Experimental results

## (ZrO2)0.855(Gd2O3)0.145
Measured results
density: 6.651 g/cm³

## AgGaS2 (I-42d, 298 K)
Measured results
density: 4.69 g/cm³

## Cu6SnWS8 (kiddcreekite)
Measured results
density: 4.88 g/cm³

## BeAl2O4 (chrysoberyl, synthetic alexandrite, Cr-bearing)
Measured results
density: 3.73 g/cm³

## CaAl2Si4O12(H2O)4 (laumontite, approximate, natural mineral)
Measured results
density: 2.3 g/cm³

## SiO2 (quartz, printed as specific gravity of mineral)
Measured results
density: 2.7 g/cm³

## Al2O3 (ceramic, 99.6% alumina)
Measured results
density: 3.9 g/cm³

## Cr2B (orthorhombic)
Measured results
density: 6.58 g/cm³

## TiH2 (fcc)
Measured results
density: 3.752 g/cm³

## IrPS (pyrite-type derivative, 298 K)
Measured results
density: 9.4 g/cm³

## Na2Hg3Sn2S8 (tetragonal)
Measured results
density: 5.005 g/cm³

## Cu(NH4)2Cl4(H2O)2 (298 K)
Measured results
density: 1.993 g/cm³

## NaMg3Al6(BO3)3Si6O18(OH)4 (dravite tourmaline)
Measured results
density: 3.06 g/cm³

## ZrC (fcc)
Measured results
density: 6.7 g/cm³

## Mn7(AsO4)2(OH)8 (P21/c, allactite, from X-ray cell)
Measured results
density: 3.94 g/cm³

## WS2 (tungstenite, artificial)
Measured results
density: 7.5 g/cm³

## Cu2In4Te7 (F-43m, sphalerite)
Measured results
density: 6.02 g/cm³

## K2Mn2(SO4)3
Measured results
density: 3.02 g/cm³

## Ag2Te (P21/m, monoclinic)
Measured results
density: 8.5 g/cm³

## Al2Al2.33(Si3AlO10)(OH)8 (donbassite, Ia polytype, calculated from X-ray cell)
Measured results
density: 2.66 g/cm³

## CdAs2 (I4122, directly measured)
Measured results
density: 5.8 g/cm³

## MgAl2O4 (Fd-3m, spinel, 296 K)
Measured results
density: 3.6 g/cm³

## K2S (cubic)
Measured results
density: 1.75 g/cm³

## K3Bi (P63/mmc, hexagonal, calculated from crystal structure)
Measured results
density: 2.98 g/cm³